| formula | quadrupole splitting [mm/s], experimental |
|---|---|
| Gd1.85Sr0.15Cu0.95Fe0.05O4 (polycrystal, T', D site (interstitial oxygen), for Fe, 295 K) | 0.9 |
| AgFe2S3 (argentopyrite, six-peak spectrum 1, for Fe, 300 K) | 2.36 |
| FeN0.105 (austenite (fcc), Fe with 1 N in first shell, none in second; ordered-structure fit, for Fe) | 0.67 |
| BaFe10.5Mn1.5O19 (powder, hexaferrite, 2b site, magnetic sextet, for Fe, 300 K) | 2.03 |
| Gd2Fe14B (4e site, for Fe, 298 K) | 0.37 |
| ZnFe2O4 (component of multiphase laser-deposited sample, for Fe, 298 K) | 0.44 |
| LuCrO3 (57Fe probe in the chromite, for Fe, 296 K) | 0.21 |
| MnFe4(PO4)3(OH)5 (frondelite, Fe3+, M1 site, 61% area, natural mineral, for Fe, 298 K) | 0.76 |
| BiFeO3 (ceramic, rhombohedral, sextet 2, magnetically ordered, printed negative, for Fe, 298 K) | 0.0964 |
| FeN0.111 (Fm-3m, austenite, Fe with one nearest N, none in second shell (ordered-model fit), for Fe) | 0.67 |
| Al90Fe7Nb3 (amorphous, as-quenched ribbon, first of two doublet distributions, 49% area, for Fe) | 0.42 |
| FeCO3 (siderite, for Fe, 295 K) | 1.8 |